Values from experiment

In the laboratory, BaH2 (dissociates above 675 C in inert atmosphere) shows a melting point of 1200 °C.
In the laboratory, (LiClO3)2(H2O) shows a melting point of 50 °C.
In the laboratory, Cr3C2 shows a melting point of 1870 °C.
In the laboratory, CaCl2(H2O)6 (incongruent (peritectic)) shows a melting point of 29 °C.
According to lab measurements, AsI3 (hexagonal) has a melting point of 146 °C.
In the laboratory, Cu2SnS3 shows a melting point of 874 °C.
In the laboratory, Hg2I2 (approximate) shows a melting point of 290 °C.
According to lab measurements, AlN has a melting point of 2800 °C.
In the laboratory, Ce (δ) shows a melting point of 799 °C.
According to lab measurements, La2O3 (approximate value) has a melting point of 2249 °C.
According to lab measurements, Fe0.582Mn0.306Si0.112 has a melting point of 1315 °C.
In the laboratory, AlAs shows a melting point of 1760 °C.
In the laboratory, Sr5(PO4)3F (hexagonal) shows a melting point of 1685 °C.
According to lab measurements, MgAl2O4 (spinel, congruent, approximate) has a melting point of 2135 °C.
In the laboratory, UO2 (Fm-3m, fluorite) shows a melting point of 2805 °C.
In the laboratory, TlReO4 shows a melting point of 525 °C.
According to lab measurements, TiS (hexagonal) has a melting point of 1927 °C.
According to lab measurements, CuCl has a melting point of 421 °C.
According to lab measurements, Cu2CoGeS4 (tetragonal, congruent) has a melting point of 1031 °C.
In the laboratory, SO2 shows a melting point of -79 °C.
According to lab measurements, Cu (in a reducing atmosphere) has a melting point of 1083 °C.
In the laboratory, LaBr3 (hexagonal, Ce-doped scintillator crystal) shows a melting point of 783 °C.
In the laboratory, Ag (in oxidising atmosphere) shows a melting point of 955 °C.
In the laboratory, IBr (orthorhombic) shows a melting point of 42 °C.